composition & method & defect level above the valence band [eV] \\
\hline
Ge (tentatively assigned to substitutional Mn, for Mn) & experiment & 0.43 \\
GaAs (second acceptor, substitutional, for Ni, 202 K) & experiment & 1.03 \\